composition & method & unit cell \\
\hline
I (A14) & experiment & a = 4.8 Å \\
Ca4Mn3(BO3)3(CO3)O3 (P63, gaudefroyite) & experiment & a = 10.61 Å, c = 5.879 Å \\
NaTl2Co(NO2)6 & experiment & a = 10.27 Å \\
Ca2La8Si6O26 (apatite) & experiment & a = 9.63 Å, c = 7.12 Å \\
YbBi2Te4 (cubic) & experiment & a = 10.48 Å \\
MgTa2O6 (P42/mnm, trirutile) & experiment & a = 4.713 Å, c = 9.187 Å \\
Rb0.69Pb3.68Bi11.31Se21 (monoclinic) & experiment & a = 31.991 Å, b = 4.194 Å, c = 17.481 Å \\
Mg0.29Mn2O4(H2O)1.7 (monoclinic) & experiment & a = 5.056 Å, b = 2.846 Å, c = 7.054 Å \\
CeCoIn5 (tetragonal) & experiment & a = 4.613 Å, c = 7.551 Å \\
VOSO4(H2O)6 (stanleyite) & experiment & a = 12.12 Å, b = 9.71 Å, c = 14.92 Å \\
KFe7(PO4)5(OH)7(H2O)8 (meurigite) & experiment & a = 29.52 Å, b = 5.249 Å, c = 18.26 Å \\
Ag0.02Mg0.98 (hP2) & experiment & a = 3.197 Å, c = 5.184 Å \\
Mg3Si2O5(OH)4 (P63cm, ortho-antigorite (6-layer)) & experiment & a = 5.32 Å, c = 43.59 Å \\
Cu2SrSiS4 (trigonal) & experiment & c = 15.139 Å \\
MgTe (F-43m, zincblende) & experiment & a = 6.42 Å \\
SrTiO3 (perovskite (E2_1), indexed as cubic perovskite type) & experiment & a = 3.92 Å \\
Nb0.6Pd0.4 (P42/mnm, sigma, about 40 at.% Pd, quenched from 1000 C) & experiment & a = 9.89 Å, c = 5.11 Å \\
NH4Br (CsCl type, 299 K) & experiment & a = 4.059 Å \\
MnCl2 (scacchite) & experiment & a = 3.711 Å, c = 17.59 Å \\
TiS2 & experiment & a = 3.407 Å, c = 5.696 Å \\
FeSc2S4 (Fd-3m, spinel) & experiment & a = 10.53 Å \\
Cu8.12Fe0.29Bi11.54S22 (hodrushite, monoclinic A2/m) & experiment & a = 27.21 Å, c = 17.58 Å \\
Bi2Sr2CaCu2O8 (orthorhombic) & experiment & a = 5.413 Å, b = 5.411 Å, c = 30.91 Å \\
Fe (powder, ball-milled 0.3 h, crystallite size about 101 nm) & experiment & a = 2.867 Å \\
Tb3Ni13B2 (P6/mmm, 298 K) & experiment & c = 10.911 Å \\
Pu3U (eta, tetragonal) & experiment & a = 10.57 Å, c = 10.76 Å \\
TiSi (B27) & experiment & a = 6.551 Å, b = 3.633 Å, c = 4.983 Å \\
Al9N7O3 (27R) & experiment & c = 72.24 Å \\
EuBa2Cu3O7 (nominal O7) & experiment & b = 3.901 Å \\
PbCrO4 (crocoite) & experiment & a = 7.118 Å, b = 7.434 Å, c = 6.794 Å \\
Mg (P63/mmc, minor phase in as-cast Mg24Ni10Cu2 alloy) & experiment & a = 3.212 Å, c = 5.215 Å \\
Pt3Si (β, CFe3 type) & experiment & a = 5.579 Å, b = 5.52 Å, c = 7.697 Å \\